Laboratory data

Experiment gives Cu2ZnGeSe4 (tetragonal) a unit cell of c = 11.05 Å.

Experiments find that Al8Fe4La (I4/mmm, tetragonal) has a unit cell of a = 8.9 Å.

Experiments find that DyMn2 (P63/mmc, MgZn2 type (C14)) has a unit cell of a = 5.356 Å, c = 8.744 Å.

Experiments find that U (β (tetragonal), 993 K) has a unit cell of a = 10.763 Å, c = 5.652 Å.

Experiment gives Cu5TbTe4 (P6/mmm, hexagonal) a unit cell of a = 12.62 Å, c = 6.84 Å.

Experiments find that Ag7GeSe5I (cubic, 250 K) has a unit cell of a = 11.026 Å.

Experiment gives YH3 (P-3c1, HoH3 type) a unit cell of a = 6.359 Å, c = 6.607 Å.

Experiments find that NaHg (β, rhombohedral, distorted NaTl) has a unit cell of a = 5.071 Å, c = 12.668 Å.